Experimental results

Cd2Nb2O7 (cubic, 298 K) | measured | unit cell a = 10.372 Å
Ni2Ga3 (P-3m1, D5_13) | measured | unit cell a = 4.054 Å, c = 4.882 Å
Mn1.2Fe1.8O4 (Fd-3m, spinel, quenched after annealing at 1210 °C, 298 K) | measured | unit cell a = 8.511 Å
Pr0.36Ca0.64MnO3 (polycrystal, orthorhombic) | measured | unit cell a = 5.366 Å, b = 5.375 Å, c = 7.56 Å
Ni0.710P0.220Sn0.070 (Fm-3m, T2, C6Cr23 type, composition from microprobe) | measured | unit cell a = 11.117 Å
HgI2 | measured | unit cell a = 4.36 Å, c = 12.34 Å
Nb3Ge (Pm-3n, A15, CVD, unirradiated, about 76 at% Nb) | measured | unit cell a = 5.142 Å
LaNiO3 (rhombohedral) | measured | unit cell a = 5.457 Å, c = 6.572 Å
V3B4 | measured | unit cell a = 3.03 Å, b = 13.18 Å, c = 2.986 Å
PuMn2 (Fd-3m, MgCu2 type (C15), Mn-rich limit) | measured | unit cell a = 7.26 Å
Fe3C (cementite, orthorhombic) | measured | unit cell a = 4.525 Å, b = 5.088 Å, c = 6.74 Å
Ni2SiO4 (olivine, 298 K) | measured | unit cell a = 4.727 Å, b = 10.121 Å, c = 5.915 Å
NbC0.73 (Fm-3m, B1 (rock-salt type), disordered vacancies) | measured | unit cell a = 4.442 Å
BaMn2Al2(OH)3(PO4)3 (bjarebyite) | measured | unit cell a = 8.93 Å, b = 12.073 Å, c = 4.917 Å
Pu3Al (SrPb3 type) | measured | unit cell a = 4.499 Å, c = 4.538 Å
Bi2Te3 (R-3m, C33) | measured | unit cell a = 4.37 Å, c = 30.42 Å
Lu6Cu8Ge8 (Gd6Cu8Ge8 type) | measured | unit cell a = 13.661 Å, b = 6.581 Å, c = 4.113 Å
Th (Fm-3m, fcc, 298 K) | measured | unit cell a = 5.087 Å
Na2CsC60 (Pa-3, powder, primitive cubic, 298 K) | measured | unit cell a = 14.133 Å
BaC2 (I4/mmm, tetragonal CaC2 type) | measured | unit cell a = 4.39 Å, c = 7.04 Å
Co2.86Fe0.14Sn2S2 (trigonal) | measured | unit cell a = 5.368 Å, c = 13.188 Å
MnAs (P63/mmc, NiAs type, 298 K) | measured | unit cell c = 5.72 Å
Co0.3NbS2 | measured | unit cell c = 11.93 Å
ZnGa2Te4 (defect chalcopyrite structure uncertain, 298 K) | measured | unit cell a = 5.937 Å, c = 11.87 Å
K2PdCl6 (Fm-3m, cubic) | measured | unit cell a = 9.76 Å
AlPO4 (C30 type) | measured | unit cell a = 5.01 Å
BeCO3(H2O)4 | measured | unit cell a = 5.13 Å, c = 15.8 Å
Na2Ge2S5 (orthorhombic) | measured | unit cell c = 10.476 Å
Tl2Ba2Ca2Cu3O10 (Tl2223, larger cell, about sqrt2 times the Cu-O-Cu distance) | measured | unit cell a = 5.4 Å
Cu8Bi12S22 (hodrushite) | measured | unit cell a = 27.21 Å, b = 3.93 Å, c = 17.58 Å
N2 (P213, CO type) | measured | unit cell a = 5.66 Å
BiPO4 (powder, monoclinic P21/m) | measured | unit cell a = 4.88 Å, b = 7.068 Å, c = 4.703 Å